Laboratory data

Q: What hyperfine field has been measured for Fe7S8 (monoclinic, ordered vacancies, B or C site, for Fe, 298 K)?
A: 252 kOe.

Q: What hyperfine field has been measured for CoFe2O4 (Fd-3m, inverse spinel, octahedral (B) site, for Fe, 90 K)?
A: 540 kOe.

Q: What hyperfine field has been measured for UCu5Sn (powder, average field at the Sn site, for Sn, 4.2 K)?
A: 67 kOe.

Task: give the experimental result for EuFe4P12 (Im-3, filled skutterudite, Eu2+ site, for Eu, 4.2 K).
Answer: hyperfine field 670 kOe

Q: What hyperfine field has been measured for Sr2FeMoO6 (perovskite, for Fe, 298 K)?
A: 315 kOe.

Q: What hyperfine field has been measured for Fe5Ge3 (P63/mmc, B8_2, 2a site, for Fe, 4.2 K)?
A: 142 kOe.

Q: What hyperfine field has been measured for CuFeS2 (chalcopyrite, for Fe, 300 K)?
A: 353 kOe.

Q: What hyperfine field has been measured for K2FeF5 (saturation value, zero applied field, for Fe, 0 K)?
A: 410 kOe.

Task: give the experimental result for MnPtSn (for Sn, 78 K).
Answer: hyperfine field 43 kOe

Q: What hyperfine field has been measured for Fe16N2 (α'', one of three Fe subspectra, for Fe)?
A: 314 kOe.

Task: give the experimental result for FeCl2(H2O)2 (for Fe).
Answer: hyperfine field 260 kOe

Task: give the experimental result for Fe (Im-3m, α, bcc, single site, eight Fe nearest neighbours, for Fe).
Answer: hyperfine field 330 kOe

Q: What hyperfine field has been measured for Fe3Al (A site, ordered alloy, for Fe, 298 K)?
A: 211 kOe.

Task: give the experimental result for Fe5C2 (χ, site with largest field, for Fe, 298 K).
Answer: hyperfine field 216 kOe

Task: give the experimental result for Mn0.6Zn0.4Fe2O4 (Fd-3m, spinel, for Fe, 100 K).
Answer: hyperfine field 490 kOe

Task: give the experimental result for Fe2O3 (for Fe).
Answer: hyperfine field 517 kOe